Experimental results

Experiment gives CsClO3 (R3m) a unit cell of a = 6.424 Å, c = 8.254 Å.
Experiments find that S (fibrous sulfur S_psi, monoclinic) has a unit cell of a = 17.6 Å, b = 9.25 Å, c = 13.8 Å.